Values from experiment

Pd (80 K) was studied experimentally, and its elastic constant C11 equals 234 GPa.

Fe (adiabatic, 298 K) was studied experimentally, and its elastic constant C11 equals 233 GPa.

PbS (galena, 298 K) was studied experimentally, and its elastic constant C11 equals 114 GPa.

BN (P63/mmc, hexagonal, highly oriented pyrolytic) was studied experimentally, and its elastic constant C11 equals 830 GPa.

Mg2GeO4 (olivine, 298 K) was studied experimentally, and its elastic constant C11 equals 312 GPa.

As measured, Re (hexagonal, 298 K) is found to have an elastic constant C11 of 618 GPa.

As measured, Ru (hcp) is found to have an elastic constant C11 of 563 GPa.

As measured, Fe0.943O (298 K) is found to have an elastic constant C11 of 218 GPa.

As measured, V (cubic, 300 K) is found to have an elastic constant C11 of 229 GPa.

Mg was studied experimentally, and its elastic constant C11 equals 58 GPa.

As measured, SnTe (298 K) is found to have an elastic constant C11 of 112 GPa.

Fe (Im-3m, α, isothermal, 293 K) was studied experimentally, and its elastic constant C11 equals 242 GPa.

As measured, H2 (solid, deuterium (D2), 4.2 K) is found to have an elastic constant C11 of 0.82 GPa.

CdSe (298 K) was studied experimentally, and its elastic constant C11 equals 75 GPa.

As measured, Ag (Fm-3m, fcc, 800 K) is found to have an elastic constant C11 of 106 GPa.

Zn was studied experimentally, and its elastic constant C11 equals 179 GPa.

Li2SO4(H2O) (monoclinic, point group 2, constant electric field) was studied experimentally, and its elastic constant C11 equals 55 GPa.

As measured, Al2O3 (rhombohedral) is found to have an elastic constant C11 of 497 GPa.

As measured, Rb (Im-3m, bcc, 298 K) is found to have an elastic constant C11 of 2.4 GPa.

As measured, PbMoO4 (tetragonal 4/m) is found to have an elastic constant C11 of 109 GPa.

As measured, LiCl (295 K) is found to have an elastic constant C11 of 49 GPa.

MnO (manganosite, 298 K) was studied experimentally, and its elastic constant C11 equals 226 GPa.

As measured, MgO (Fm-3m, rock-salt, 293 K) is found to have an elastic constant C11 of 289 GPa.

As measured, Pd (280 K) is found to have an elastic constant C11 of 226 GPa.

Tl (300 K) was studied experimentally, and its elastic constant C11 equals 41 GPa.

As measured, Ni (rounded values) is found to have an elastic constant C11 of 250 GPa.

Bi (adiabatic, 298 K) was studied experimentally, and its elastic constant C11 equals 64 GPa.

Mg (hexagonal, adiabatic, 298 K) was studied experimentally, and its elastic constant C11 equals 59 GPa.

As measured, RbI is found to have an elastic constant C11 of 32 GPa.

As measured, CaF2 (Fm-3m, fluorspar, 298 K) is found to have an elastic constant C11 of 165 GPa.

As measured, Zn (P63/mmc, hcp (Mg type)) is found to have an elastic constant C11 of 165 GPa.

As measured, CdSe (constant electric field, 298 K) is found to have an elastic constant C11 of 74 GPa.